| formula | refractive index, lab-measured |
|---|---|
| Fe2(SO4)3(H2O)9 (at 589 nm, coquimbite, greatest principal value) | 1.56 |
| SiO2 (at 550 nm, α-quartz, in the basal plane) | 1.546 |
| HfO2 (film, at 500 nm, electron-beam evaporated) | 1.95 |
| Fe2(SO4)3(H2O)6 (at 589 nm, lausenite, single tabulated value) | 1.628 |
| CaZn2(PO4)2(H2O)2 (at 589 nm, scholzite, greatest principal value) | 1.597 |
| Al2O3 (R-3c, at 700 nm, α, corundum (ruby), ruby, about 0.05% Cr2O3, along c) | 1.755 |
| SiO2 (amorphous, mean index) | 1.46 |
| TiO2 (at 589 nm, brookite, anisotropic crystal) | 2.6 |
| TiO2 (P42/mnm, rutile, pigment) | 2.74 |
| Na4P2O7(H2O)10 (at 671 nm, greatest principal value) | 1.4575 |
| RbFe3(SO4)2(OH)6 (at 589 nm, in the basal plane) | 1.805 |
| H4K2Al3(PO4)5(H2O)11 (at 589 nm, middle principal value) | 1.511 |